Values from experiment

UO2(OH)2(H2O) (orthorhombic, 298 K) | measured | formation enthalpy -1827 kJ/mol
NaH | measured | formation enthalpy -54.98 kJ/mol
Co(NH3)4(N3)3 (trans, trans-diazidotetraammine isomer, 298 K) | measured | formation enthalpy 378.2 kJ/mol
MoB2 (hexagonal, 298 K) | measured | formation enthalpy -96.3 kJ/mol